{"formula": "SrLaOH(CO3)2(H2O) (at 589 nm, greatest principal value)", "source": "lab-measured", "refractive index": 1.731}
{"formula": "PbS2O6(H2O)4 (at 492 nm, rhombohedral, in the basal plane)", "source": "lab-measured", "refractive index": 1.648}
{"formula": "BaBr2 (at 589 nm, orthorhombic)", "source": "lab-measured", "refractive index": 1.75}
{"formula": "Ca2Mn2B4O7(OH)6 (Pbam, at 589 nm, roweite, greatest principal value)", "source": "lab-measured", "refractive index": 1.66}
{"formula": "CaCu(AsO4)(OH) (at 589 nm, conichalcite, natural sample from Guchab, middle principal value)", "source": "lab-measured", "refractive index": 1.795}
{"formula": "CaF2 (typical value)", "source": "lab-measured", "refractive index": 1.43}
{"formula": "FeO (at 589 nm, synthetic end-member of MgO-FeO series)", "source": "lab-measured", "refractive index": 2.32}
{"formula": "Si (at 800 nm)", "source": "lab-measured", "refractive index": 3.688}
{"formula": "LiIO3 (at 633 nm, in the basal plane)", "source": "lab-measured", "refractive index": 1.883}
{"formula": "Na2CO3 (at 589 nm, monoclinic, least principal value)", "source": "lab-measured", "refractive index": 1.41}
{"formula": "HfO2 (film, at 500 nm, electron-beam evaporated)", "source": "lab-measured", "refractive index": 1.95}
{"formula": "W (at 589 nm, bulk sample, 298 K)", "source": "lab-measured", "refractive index": 3.46}
{"formula": "(CdSO4)3(H2O)8 (blue light, middle principal value)", "source": "lab-measured", "refractive index": 1.576}
{"formula": "Hg2OCl (at 589 nm, greatest principal value)", "source": "lab-measured", "refractive index": 2.66}
{"formula": "Cu2(OH)3Cl (Pnma, atacamite, green light, Z parallel to c, greatest principal value)", "source": "lab-measured", "refractive index": 1.88}
{"formula": "Au (at 632.8 nm, 298 K)", "source": "lab-measured", "refractive index": 0.18377}
{"formula": "NaH2AsO4(H2O)2 (at 589 nm, orthorhombic, middle principal value)", "source": "lab-measured", "refractive index": 1.5021}
{"formula": "CaMg0.6Al0.8Si1.6O6 (at 589 nm, diopside solid solution, least principal value)", "source": "lab-measured", "refractive index": 1.684}
{"formula": "CaWO4 (scheelite, red light, in the basal plane)", "source": "lab-measured", "refractive index": 1.918}
{"formula": "Ca3SiO5 (at 589 nm, in the basal plane)", "source": "lab-measured", "refractive index": 1.722}
{"formula": "CaNd2(SiO4)2 (at 589 nm, least principal value)", "source": "lab-measured", "refractive index": 1.898}
{"formula": "NH4H2AsO4 (I-42d, at 656 nm, tetragonal, in the basal plane)", "source": "lab-measured", "refractive index": 1.5721}
{"formula": "LiTaO3 (at 632.8 nm, stoichiometric, along c)", "source": "lab-measured", "refractive index": 2.1737}
{"formula": "MgSiF6(H2O)6 (at 589 nm, in the basal plane, 298 K)", "source": "lab-measured", "refractive index": 1.3439}